Measured properties

According to lab measurements, Ag has a Young's modulus of 77.2 GPa.
According to lab measurements, Si (nanobeam about 255 nm thick, about 20% error, along [110]) has a Young's modulus of 182 GPa.
In the laboratory, Al2O3 (ceramic, 1273 K) shows a Young's modulus of 320 GPa.
In the laboratory, Cu (polycrystal, cold-rolled textured sheet, along rolling direction) shows a Young's modulus of 135.8 GPa.
According to lab measurements, MoSi2 (I4/mmm, C11b) has a Young's modulus of 407 GPa.
According to lab measurements, Fe (α, along [111]) has a Young's modulus of 284.39 GPa.
According to lab measurements, Au (along [111]) has a Young's modulus of 117 GPa.
In the laboratory, Fe (along [100]) shows a Young's modulus of 130 GPa.
In the laboratory, Ni (along [111]) shows a Young's modulus of 303 GPa.
In the laboratory, Mo (bcc, 298 K) shows a Young's modulus of 336.3 GPa.
In the laboratory, Fe0.728Ga0.272 (along [100]) shows a Young's modulus of 20 GPa.
In the laboratory, Al (high purity, without considerable cold work) shows a Young's modulus of 69 GPa.
According to lab measurements, AgCl (Fm-3m, rock salt, along [110]) has a Young's modulus of 22.7 GPa.
According to lab measurements, Al (polycrystal, Hill average of single-crystal elastic constants, 298 K) has a Young's modulus of 70.4 GPa.
According to lab measurements, Zn (hcp) has a Young's modulus of 94 GPa.
According to lab measurements, TiSi2 has a Young's modulus of 260 GPa.